Values from experiment

By experiment, one obtains for TlFe(SO4)2(H2O)12 (at 589 nm, 290 K) a refractive index of 1.524.
By experiment, one obtains for FeAl2O4 (at 589 nm, hercynite, cubic) a refractive index of 1.8.
By experiment, one obtains for InBO3 (at 589 nm, least principal value) a refractive index of 1.776.
Measurements on CsI (at 405 nm, CO3-doped scintillator) yield a refractive index of 1.84.
Measurements on CaSO4 (at 589 nm, anhydrite, greatest principal value) yield a refractive index of 1.6104.
By experiment, one obtains for SiO2 (at 100000 nm, in the basal plane) a refractive index of 2.1265.
Measurements on BN (film, sputtered film, middle of transparent range) yield a refractive index of 1.67.
Measurements on Ta (at 632.8 nm) yield a refractive index of 1.72.
Measurements on K2S4O6 (at 589 nm, least principal value, 298 K) yield a refractive index of 1.5896.
Measurements on Cs2SeO4 (at 589 nm, orthorhombic, greatest principal value) yield a refractive index of 1.6003.
Measurements on MgZr(PO4)2(H2O)4 (at 589 nm, middle principal value) yield a refractive index of 1.622.
By experiment, one obtains for Ba0.25Sr0.75Nb2O6 (at 1064.2 nm, along c) a refractive index of 2.236.
Measurements on SiC (R3m, at 671 nm, 15R, along c) yield a refractive index of 2.672.
Measurements on BaTiGe3O9 (at 589 nm, hexagonal, benitoite-like superstructure, quenched, in the basal plane, 298 K) yield a refractive index of 1.838.
Measurements on KCa2AlBe2Si12O30(H2O)0.5 (at 589 nm, milarite, along c) yield a refractive index of 1.529.
By experiment, one obtains for H3BO3 (P-1, at 589 nm, sassolite, least principal value) a refractive index of 1.34.